composition	magnetic order (experimental)
Mn2Sb0.7As0.3 (powder, ferrimagnetic at 150 C, 298 K)	antiferromagnetic
Fe2Zr (Fd-3m, polycrystal, cubic Laves)	ferromagnetic
SmOs4P12 (filled skutterudite)	antiferromagnetic
CeAl2 (sinusoidally modulated structure)	antiferromagnetic
NiPt (chemically disordered)	ferromagnetic
UCu3.1Ga1.9 (P6/mmm, CaCu5 type)	antiferromagnetic
UB2C (β, rhombohedral, itinerant)	ferromagnetic
La0.7Ca0.3MnO3 (perovskite)	ferromagnetic
CeRu2Ge2 (I4/mmm, ThCr2Si2 type)	ferromagnetic
Cu2MnAl (Heusler, ordered)	ferromagnetic
(NH4)2CrBr4	antiferromagnetic
Fe0.98Ti0.02 (bcc)	ferromagnetic
Sr2NiWO6	antiferromagnetic
Sr3Fe2O6.2	antiferromagnetic
Ca4Mn3O10	antiferromagnetic
DyRh1.1Sn3.6	ferromagnetic
NaVS2 (type II)	antiferromagnetic
CoFeNiAl0.25Cr (Fm-3m, polycrystal, fcc, 5 K)	ferromagnetic
LaFe0.5V0.5O3 (G-type)	antiferromagnetic
Mn (γ (f.c. tetragonal, c/a < 1))	antiferromagnetic
HoMo6S8 (rhombohedral)	ferromagnetic
Mn1.90Cr0.10Sb (P4/nmm, Cu2Sb type, below exchange inversion, ferrimagnetic above)	antiferromagnetic
NpBe13 (noncollinear, commensurate 6-layer structure)	antiferromagnetic
TbScO3 (orthorhombic)	antiferromagnetic